Laboratory data

ZnS | lab-measured | static permittivity 9.6
LiNbO3 (unclamped, low frequency, in the basal plane) | lab-measured | static permittivity 78
Pb0.94Sr0.05La0.01(Zr0.58Ti0.42)O3 (ceramic, perovskite, poled, free (constant stress), along poling axis, at 1 kHz, 97-98% dense) | lab-measured | static permittivity 608
Pb0.965Sr0.035(Sc0.5Nb0.5)0.08(Mg0.3333Nb0.6667)0.16(Ni0.3333Nb0.6667)0.26Zr0.135Ti0.365O3 (ceramic, perovskite, poled ceramic, along poling axis, along c) | lab-measured | static permittivity 7200
C (Fd-3m, diamond, low frequency) | lab-measured | static permittivity 5.68
Pb0.93La0.07Zr0.6Ti0.4O3 (ceramic) | lab-measured | static permittivity 2590
LiNbO3 (unclamped, congruent, doped 0.625 mol% ZrO2, in the basal plane, 298 K) | lab-measured | static permittivity 82
ZnO | lab-measured | static permittivity 8.15
C (Fd-3m, diamond, 293 K) | lab-measured | static permittivity 5.6
Pb0.45Ca0.55(Fe0.5Nb0.5)0.95Sn0.05O3 (ceramic, microwave frequency) | lab-measured | static permittivity 86.3
Al2O3 (R-3c, sapphire, 50 Hz to 1 GHz, in the basal plane, 293 K) | lab-measured | static permittivity 9.4
LiNbO3 (in the basal plane, 298 K) | lab-measured | static permittivity 78
InP (F-43m, zincblende, 300 K) | lab-measured | static permittivity 12
PbS (Fm-3m, rock-salt) | lab-measured | static permittivity 180
CaMg(CO3)2 (dolomite, at about 100 MHz, along c) | lab-measured | static permittivity 6.6
Pb(Zr0.95Ti0.05)O3 (ceramic, depoled, at 1 kHz, doped with about 2% Nb, 298 K) | lab-measured | static permittivity 225
Sm2O3 (film, thin-film dielectric in electroluminescent devices) | lab-measured | static permittivity 16
PbTiO3 (constant stress, along poling, along c) | lab-measured | static permittivity 203
HfO2 (film, mixed monoclinic and orthorhombic, at 100 kHz, ALD film annealed at 900 C, 298 K) | lab-measured | static permittivity 16
ZnS (F-43m, sphalerite, mineral) | lab-measured | static permittivity 7.8
Bi0.5Na0.5TiO3 (film, perovskite, at 100 kHz, sol-gel film on LaNiO3/Si, 298 K) | lab-measured | static permittivity 325.6
LiIO3 (α, clamped, along c, 253 K) | lab-measured | static permittivity 5.9
Ce2(SO4)3(H2O)9 (P63/m, at 1 kHz, in the basal plane) | lab-measured | static permittivity 14
KH2PO4 (tetragonal, unclamped, along a) | lab-measured | static permittivity 43.2
AlN (ceramic, at 1 MHz, package material) | lab-measured | static permittivity 8.8
SiC (6H, from infrared data, along c, 298 K) | lab-measured | static permittivity 10.03
Sr3ZnTa2O9 (ceramic, microwave frequency) | lab-measured | static permittivity 28
SiO2 (amorphous, fused silica, at 10 GHz, 298 K) | lab-measured | static permittivity 3.78
MgAl2O4 (spinel) | lab-measured | static permittivity 8.4
CdS | lab-measured | static permittivity 9.3
BaTiO3 (ceramic, 0.05 wt% Er additive, at 1 kHz, 300 K) | lab-measured | static permittivity 1349
GdAlO3 | lab-measured | static permittivity 19.5